| compound | elastic constant C12 [GPa], experimental |
|---|---|
| ZnS (cubic, adiabatic, 298 K) | 59 |
| Li2O | 25 |
| C (Fd-3m, diamond, 13C enriched (13C fraction 0.992)) | 125 |
| CaO (Fm-3m, B1, 295 K) | 62 |
| W | 207 |
| Ni (cubic, 298 K) | 147 |
| Mg1.84Fe0.16SiO4 (olivine, 298 K) | 59 |
| KCl (Fm-3m, NaCl type, adiabatic, 298 K) | 7.1 |
| LiF (cubic, 298 K) | 42 |
| Ag (298 K) | 94 |
| Cd (hexagonal, 298 K) | 40 |
| (NH4)2BeF4 (200 K) | 14 |
| Cu (Fm-3m, fcc, 298 K) | 120 |
| Al (Fm-3m, fcc) | 62 |
| KCl (298 K) | 7 |
| Mg2SiO4 (Fd-3m, ringwoodite, adiabatic, 298 K) | 112 |